formula & method & unit cell \\
\hline
U4O9 (fluorite-type subcell a0; true supercell is 4a0) & experiment & a = 5.44 Å \\
CdP2 (tetragonal) & experiment & a = 5.28 Å, c = 19.7 Å \\
Fe2O3 (maghemite) & experiment & a = 8.32 Å \\
HF(H2O)0.5 & experiment & a = 3.48 Å, b = 6.04 Å, c = 11.41 Å \\
Sc2Si2O7 (thortveitite) & experiment & a = 6.51 Å, b = 8.51 Å, c = 4.68 Å \\
PmF3 (P63cm, Z=6 supercell, 290 K) & experiment & a = 6.97 Å \\
Mn3Si (Im-3m, cubic) & experiment & a = 2.85 Å \\
CdMg3 (hexagonal) & experiment & a = 3.14 Å, c = 5.08 Å \\
B (tetragonal) & experiment & a = 10.1 Å, c = 14.2 Å \\
K2PbO3 (orthorhombic) & experiment & a = 10.45 Å, b = 6.99 Å, c = 5.95 Å \\
Ca (Fm-3m, fcc, low-temperature form, stable up to 464 C, purity >99.9%) & experiment & a = 5.58 Å \\
LaFeO3 (powder, 298 K) & experiment & a = 5.56 Å, b = 7.85 Å, c = 5.56 Å \\
Tl2LiBi(NO2)6 & experiment & a = 10.66 Å \\
Pb(Fe0.67W0.33)O3 (Pm-3m, perovskite) & experiment & a = 3.98 Å \\
U (α, 298 K) & experiment & a = 2.85 Å, b = 5.87 Å, c = 4.96 Å \\
Ca4La6(SiO4)6(OH)2 (P63/m, apatite) & experiment & a = 9.66 Å, c = 7.12 Å \\
KPb2 (P63/mmc, powder, C14, 298 K) & experiment & a = 6.66 Å, c = 10.76 Å \\
Li0.5Zn0.2Ti0.2Fe2.1O4 (Fd-3m, ceramic, spinel) & experiment & a = 8.36 Å \\
Cs2K2Cd3O5 (triclinic) & experiment & a = 9.83 Å, b = 9.18 Å, c = 6.54 Å \\
PbCrO4 (orthorhombic) & experiment & a = 7.13 Å, b = 8.67 Å, c = 5.59 Å \\
Bi(NO3)3(H2O)5 (triclinic) & experiment & a = 8.65 Å, b = 10.68 Å, c = 6.53 Å \\
Tl (α, hP2, 298 K) & experiment & a = 3.46 Å, c = 5.53 Å \\
Ag3AuSe2 (α (high-temperature, bcc), 563 K) & experiment & a = 5.06 Å \\
Pb2FeReO6 (I4/m, tetragonal double perovskite, 298 K) & experiment & a = 5.62 Å, c = 7.95 Å \\
CsScPdF6 (cubic) & experiment & a = 10.82 Å \\
NaCrS2 (R-3m, CsCl2I type) & experiment & a = 3.53 Å, c = 19.49 Å \\
Ba7.96Ga15.9Sn30.05 (I-43m, 4.1e+19 carriers per cm³, type-VIII clathrate, n-type, 300 K) & experiment & a = 11.6 Å \\
Pb4(S2O3)O2(OH)2 (sidpietersite, triclinic) & experiment & a = 7.45 Å \\
Re (293 K) & experiment & a = 2.76 Å, c = 4.46 Å \\
Nd2Ti2O7 & experiment & a = 7.68 Å, b = 5.46 Å, c = 12.99 Å \\
ZnFe2O4 (Fd-3m, spinel, synthetic) & experiment & a = 8.42 Å \\
Mn3(PO4)2(H2O)3 (reddingite) & experiment & a = 8.75 Å, b = 10.17 Å, c = 9.59 Å \\